CaTi0.3(Al0.5Nb0.5)0.7O3 (ceramic, at 7 GHz) by measurement -> static permittivity 36.8
ZnO (P63mc, wurtzite, constant stress, along c) by measurement -> static permittivity 11
CaCO3 (R-3c, calcite, at 10 kHz, in the basal plane, 290 to 295 K) by measurement -> static permittivity 8.5
K0.475Na0.475Li0.05NbO3 ((001) plate, along [001], 298 K) by measurement -> static permittivity 185
Al2O3 (ceramic, 99% alumina, at 3 GHz) by measurement -> static permittivity 8.9
ZnS (radar frequency) by measurement -> static permittivity 8.4
BeO (ceramic, at 8.5 GHz, 533 K) by measurement -> static permittivity 6.75
As2S3 (along a, 298 K) by measurement -> static permittivity 14.3
PbZr0.3954Ti0.450Nb0.1031Zn0.0181Mn0.0334O3 (ceramic, perovskite, poled, constant stress, along poling axis) by measurement -> static permittivity 1000
Al2O3 (R-3c, corundum, at 10 GHz, grade AK4) by measurement -> static permittivity 9.73
TiO2 (P42/mnm, ceramic, rutile, at 1 MHz, 293 K) by measurement -> static permittivity 80
PbTiO3 (298 K) by measurement -> static permittivity 190
K0.472625Na0.472625Li0.04975Ba0.005Nb0.94525Sb0.04975Ti0.005O3 (ceramic, at 10 kHz) by measurement -> static permittivity 1100
LiTaO3 (along c) by measurement -> static permittivity 42.8
PbNb2O6 (ceramic, orthorhombic, poled, 91.8% dense) by measurement -> static permittivity 307
SiO2 (amorphous, fused silica, at 10 GHz, 773 K) by measurement -> static permittivity 3.78
ZrO2 (film, approximate, ALD film on Si) by measurement -> static permittivity 30
AlO(OH) (diaspore, at radio frequencies, along b) by measurement -> static permittivity 8.38
CaSO4(H2O)2 (gypsum, at radio frequency, along c) by measurement -> static permittivity 5.4
Bi12TiO20 (298 K) by measurement -> static permittivity 52
AgInTe2 (I-42d, chalcopyrite, in the basal plane) by measurement -> static permittivity 8.1
Sr0.75Ba0.25Nb2O6 (tungsten bronze, at 0.01 MHz, along c, 298 K) by measurement -> static permittivity 6500
Ca3SnSi2O9 (ceramic, cuspidine structure, at microwave frequency) by measurement -> static permittivity 8.4
Ba0.5Sr0.5TiO3 (film, at 1 MHz, zero bias, W-doped) by measurement -> static permittivity 706